When Rh (at STP) is measured, the thermal conductivity is 150 W/(m K). When Al2O3 (ceramic, 293 K) is measured, the thermal conductivity is 29.1 W/(m K). Researchers measured Mo (773 K) and found that its thermal conductivity is 122 W/(m K). When Ag (annealed, high purity, 373 K) is measured, the thermal conductivity is 426 W/(m K). Researchers measured Si3N4 (film, cross-plane, 0.5-2.0 um sputtered film on silicon) and found that its thermal conductivity is 0.15 W/(m K). Researchers measured Ca0.9Yb0.1MnO3 (polycrystal, 300 K) and found that its thermal conductivity is 1.7 W/(m K). When NaNO3 is measured, the thermal conductivity is 0.57 W/(m K). When Ti (solid at melting point, 1958 K) is measured, the thermal conductivity is 31 W/(m K). When MoSi2 (293 K) is measured, the thermal conductivity is 51.8 W/(m K). Researchers measured Cu (commercial purity, typical) and found that its thermal conductivity is 389 W/(m K). Researchers measured Zn (273 K) and found that its thermal conductivity is 127.9 W/(m K). Researchers measured BeO (ceramic, 373 K) and found that its thermal conductivity is 227 W/(m K). Researchers measured Li0.6CoO2 (film, battery cathode, in situ, electrochemically delithiated) and found that its thermal conductivity is 3.7 W/(m K). When Ti is measured, the thermal conductivity is 20.9 W/(m K). Researchers measured Al2O3 (ceramic, density 3.8 g/cm3, 293 K) and found that its thermal conductivity is 29 W/(m K). When SiC (ceramic, sintered, 293 K) is measured, the thermal conductivity is 114 W/(m K). Researchers measured TiO2 (rutile, in the basal plane, 20 K) and found that its thermal conductivity is 690 W/(m K). When NiAl is measured, the thermal conductivity is 80 W/(m K). When Al2O3 (film, 522 nm film, interface resistance separated) is measured, the thermal conductivity is 4.19 W/(m K). When CoSb3 (300 K) is measured, the thermal conductivity is 8.91 W/(m K). When Au (Fm-3m, fcc) is measured, the thermal conductivity is 301 W/(m K). Researchers measured Ge (isotopically enriched 70Ge (99.99%), peak value, boundary-limited, 16.5 K) and found that its thermal conductivity is 10500 W/(m K). Researchers measured Ce and found that its thermal conductivity is 10.9 W/(m K). Researchers measured IrAs3 (Im-3, skutterudite, 300 K) and found that its thermal conductivity is 9 W/(m K).